Values from experiment

formula	volume thermal expansion coefficient (experimental) [10⁻⁶/K]
ZrW2O8 (cubic, from lattice parameter, 302 K)	-27.64
TiO2 (I41/amd, anatase, 293 to 1073 K)	27.2
Hg (solid, solid at the melting point)	171
Ir (Fm-3m, powder, fcc, zero-pressure value from P-V-T equation of state fit)	16
Ag	58.6
Cs0.89Fe3(Si3.08Fe0.90Al0.02)O10(OH)2 (C2/m, Cs-tetra-ferri-annite, mean from room temperature)	30.9
Fe2SiO4 (olivine)	31.9
Pb (600 K)	103.2
CaFeSi2O6 (hedenbergite, 297 to 1273 K)	29.8
P2O5 (amorphous, 78 to 195 K)	140
Sc2(MoO4)3 (monoclinic, 4 to 180 K)	21.9
Mg2SiO4 (Pnma, forsterite, from polynomial fit to measured V(T), 900 K)	39.48